| compound | static permittivity, lab-measured |
|---|---|
| GaAs (at 9 GHz, 298 K) | 12 |
| CaF2 | 6.8 |
| Bi6Zn2Ta4O21 (ceramic, monoclinic, approximate, at microwave frequency, sintered with 0.5 wt% B2O3) | 63 |
| Al2O3 (sapphire, approximate, at RF) | 10 |
| Al2O3 (ceramic, 99.5% Al2O3 substrate, at 1 kHz) | 9.9 |
| BaSm1.8La0.2Ti5O14 (ceramic, at microwave frequency) | 91 |
| LiTaO3 (clamped, constant strain, in the basal plane) | 43 |
| Pb0.95Sr0.05(Zn0.333Nb0.667)0.2(Zr0.5Ti0.5)0.8O3 (ceramic, poled ceramic, tetragonal and rhombohedral phases coexist) | 2200 |
| SiC (P63mc, wurtzite, listed c/a implies six-layer (6H) cell) | 10 |
| NH4H2PO4 (constant stress, along c) | 16 |
| MgTiO3 (ceramic, microwave/millimetre-wave frequency) | 16 |
| SiO2 (quartz, ST-cut, X-propagation SAW substrate) | 4.5 |
| MgTiO3 (ceramic) | 20 |
| Ba2MgWO6 (complex perovskite, at microwave frequency) | 19 |
| Al2O3 (ceramic, 99.9% Al2O3, at 1 kHz, 298 K) | 9.9 |
| SiO2 (tensor component 22, at 94 GHz, in the basal plane, 298 K) | 4.4 |
| Al2O3 (at 1 THz) | 9.3 |
| Sr4Ti3O10 (ceramic, at 2.2 GHz) | 76 |
| Ba0.85Bi0.15Mg0.075Zr0.075Ti0.85O3 (ceramic) | 920 |
| Ca0.2Sr0.8Ti0.2Mg0.2667Nb0.5333O3 (ceramic, microwave frequency) | 45 |
| CaSiO3 (powder, wollastonite, 60 Hz, 250 mesh powder in liquid) | 6.6 |
| Ba3Zn0.9Co0.1NbTaO9 (ceramic, perovskite, at microwave frequency, over 95.5% dense) | 39 |
| Ba5Nb4O15 (ceramic, microwave frequency) | 40 |
| LiNbO3 (approximate, along c) | 30 |